As measured, La0.5Bi0.5Fe0.5Mn0.5O3 (perovskite, canted antiferromagnet) is found to have a Néel temperature of 220 K.

Cs0.35V3O7 (P63/m) was studied experimentally, and its Néel temperature equals 200 K.

GdIn (tetragonal) was studied experimentally, and its Néel temperature equals 28 K.

KFeSe2 (C2/c) was studied experimentally, and its Néel temperature equals 310 K.

As measured, Dy (paramagnetic to spiral antiferromagnetic) is found to have a Néel temperature of 180 K.

As measured, CoAl2O4 (spinel) is found to have a Néel temperature of 4 K.

As measured, FeAl2O4 (spinel) is found to have a Néel temperature of 12 K.

As measured, TmAu2 is found to have a Néel temperature of 3 K.